Experimental results

compound & method & piezoelectric coefficient e15 [C/m²] \\
\hline
AlN (hexagonal (6mm)) & experiment & -0.48 \\
ZnS (hexagonal 6mm) & experiment & -0.064 \\
BaTiO3 (ceramic, poled ceramic, poling axis = 3) & experiment & 11 \\
BaTiO3 (tetragonal, 296 K) & experiment & 34 \\
(Pb0.94Sr0.06)(Ti0.47Zr0.53)O3 (ceramic, poled) & experiment & 13 \\